Experimental results

composition, source, optical gap [eV]
"AgCd2GaS4 (orthorhombic, n-type, 300 K)", measured, 2.15
"TiO2 (amorphous, film, indirect Tauc fit, spin-coated, annealed at 450 C, Tauc plot)", measured, 3.39
"Si0.88H0.12 (amorphous, film, hydrogenated amorphous Si, 12 at% H, plasma CVD at 240 C)", measured, 1.75
"CH0.61 (amorphous, film, a-C:H, C2H2 DC plasma, H/C 0.61)", measured, 1.55
"SiC (P63mc, 6H, indirect exciton energy gap (below band gap by exciton binding energy), low temperature, optical absorption)", measured, 3.02
"Al0.03Sn0.97O2 (P42/mnm, film, rutile, direct allowed, nominal 3% Al, sol-gel film, Tauc plot)", measured, 3.33
Nb2O5, measured, 3.4
"ZnO (film, wurtzite, Ga-doped (GZO), sputtered at 473 K on polyimide)", measured, 3.62
"MoTe2 (monolayer, direct, at K point, optical absorption)", measured, 1.1
Cd7P4Cl6 (UV-visible absorption), measured, 2.63
"B (amorphous, film, minimum gap, approximate, vacuum-deposited on fused silica, optical absorption)", measured, 1.32
"ZnO (P63mc, film, wurtzite, Tauc plot of absorption, 300 K)", measured, 3.4